Reported measurements

## DyPd2Sn (Fm-3m, L2_1 (Heusler), for Dy)
Lab-measured results
effective paramagnetic moment: 11 μB

## UBe13 (cubic, for U)
Lab-measured results
effective paramagnetic moment: 3.1 μB

## Cs3CoBr5 (tetragonal, Cs3CoCl5 type, for Co, 298 K)
Lab-measured results
effective paramagnetic moment: 4.6 μB

## Na5Fe3F14 (powder, γ, for Fe)
Lab-measured results
effective paramagnetic moment: 5.5 μB

## (NH4)2Fe2(SO4)4 (for Fe)
Lab-measured results
effective paramagnetic moment: 5.9 μB

## TbFe4As12 (Im-3, filled skutterudite, for Tb)
Lab-measured results
effective paramagnetic moment: 9.8 μB

## La0.6Sr1.4CoO4 (powder, K2NiF4 type, Curie-Weiss fit above 600 K, for Co)
Lab-measured results
effective paramagnetic moment: 3.6 μB

## Ba2PrBiO6 (polycrystal, monoclinic double perovskite, citrate pyrolysis sample, for Pr)
Lab-measured results
effective paramagnetic moment: 3.1 μB

## CrI3 (vacancy-ordered CdCl2 type, for Cr)
Lab-measured results
effective paramagnetic moment: 4 μB

## Fe7S8 (pyrrhotite, for Fe)
Lab-measured results
effective paramagnetic moment: 5.9 μB

## Co0.538Ga0.462 (per Co atom on Ga site, slow-cooled, for Co)
Lab-measured results
effective paramagnetic moment: 5.1 μB

## Y(Co0.85Al0.15)2 (for Co)
Lab-measured results
effective paramagnetic moment: 2.1 μB

## Ho5Co6Sn18 (I41/acd, Tb5Rh6Sn18 type, fit above about 140 K, for Ho)
Lab-measured results
effective paramagnetic moment: 8.2 μB

## NiCl2 (for Ni)
Lab-measured results
effective paramagnetic moment: 3.3 μB

## (NH4)2OsBr6 (for Os, 298 K)
Lab-measured results
effective paramagnetic moment: 1.5 μB

## PuPd3 (Pm-3m, AuCu3 type, for Pu)
Lab-measured results
effective paramagnetic moment: 1 μB